Measured properties

| composition | magnetic order, lab-measured |
|---|---|
| TbRh4B4 (ferromagnetic but complex) | ferromagnetic |